Values from experiment

Zn2SiO4 (willemite, 298 K) was studied experimentally, and its standard entropy equals 31 cal/(mol K).
SiO2 (tridymite, 298 K) was studied experimentally, and its standard entropy equals 10 cal/(mol K).
As measured, CuSO4(H2O)3 (298 K) is found to have a standard entropy of 54 cal/(mol K).
CdO (cubic, 298 K) was studied experimentally, and its standard entropy equals 13 cal/(mol K).
As measured, TiN (S(298.15 K) - S(0 K), 298.15 K) is found to have a standard entropy of 7.2 cal/(mol K).
As measured, Fe3O4 (α, 298 K) is found to have a standard entropy of 35 cal/(mol K).
As measured, Ca2P2O7 (298 K) is found to have a standard entropy of 45 cal/(mol K).
As measured, Se (gray hexagonal, 298 K) is found to have a standard entropy of 10 cal/(mol K).
As measured, CaSO4 (anhydrite, insoluble, 298 K) is found to have a standard entropy of 26 cal/(mol K).
As measured, As4S4 (realgar, 298 K) is found to have a standard entropy of 59 cal/(mol K).
HfC (298 K) was studied experimentally, and its standard entropy equals 9.8 cal/(mol K).
As measured, OsO4 (298 K) is found to have a standard entropy of 33 cal/(mol K).
As measured, ZnTe (298 K) is found to have a standard entropy of 19 cal/(mol K).
Fe3C (Pnma, α, cementite, 298 K) was studied experimentally, and its standard entropy equals 25 cal/(mol K).
As measured, Fe2TiO4 (298 K) is found to have a standard entropy of 39 cal/(mol K).
As measured, Na4CaSi3O9 (298 K) is found to have a standard entropy of 74 cal/(mol K).
As measured, Al(OH)3 (gibbsite, 298 K) is found to have a standard entropy of 17 cal/(mol K).
Cd(OH)2 (active form, 298 K) was studied experimentally, and its standard entropy equals 23 cal/(mol K).
As measured, SrSiO3 (298 K) is found to have a standard entropy of 23 cal/(mol K).
As measured, Cd (α, 298 K) is found to have a standard entropy of 12 cal/(mol K).
Cs (Im-3m, bcc) was studied experimentally, and its standard entropy equals 20 cal/(mol K).
Fe (bcc) was studied experimentally, and its standard entropy equals 6.5 cal/(mol K).
KAlSi3O8 (orthoclase, 298 K) was studied experimentally, and its standard entropy equals 52 cal/(mol K).
C (graphite, 298 K) was studied experimentally, and its standard entropy equals 1.3 cal/(mol K).